Researchers measured Ca4Mn3(BO3)3(CO3)O3 (P63, at 589 nm, gaudefroyite, along c) and found that its refractive index is 2.02.
When Ca3Be2(PO4)2(PO3OH)2(H2O)4 (P-1, at 589 nm, parafransoletite, greatest principal value) is measured, the refractive index is 1.588.
When Ge (film, at 2000 nm, deposited at 30 C) is measured, the refractive index is 4.4.
When C (Fd-3m, diamond, average, nominally visible light, 298 K) is measured, the refractive index is 2.42.
When Si3N4 (amorphous, at 1319 nm) is measured, the refractive index is 2.
When Ge22As20Se58 (amorphous, at 10000 nm) is measured, the refractive index is 2.4949.
When Cu (film, at 550 nm) is measured, the refractive index is 0.95.
Researchers measured Ce2O3 and found that its refractive index is 1.95.
Researchers measured K3Cr(CN)6 (at 589 nm, middle principal value, 298 K) and found that its refractive index is 1.5244.
Researchers measured BaHAsO4(H2O)1 (at 589 nm) and found that its refractive index is 1.635.
When C (Fd-3m, film, at 486 nm, diamond, CVD film) is measured, the refractive index is 2.44.
When ZnS (F-43m, at 450 nm, β, 298 K) is measured, the refractive index is 2.4709.
When Pb5(PO4)3Cl (at 589 nm, pyromorphite, anisotropic crystal) is measured, the refractive index is 2.06.
When CuI (at 589 nm, marshite) is measured, the refractive index is 2.345.
When LaBO3 (at 589 nm, middle principal value) is measured, the refractive index is 1.856.
When LiAl5O8 (at 589 nm) is measured, the refractive index is 1.725.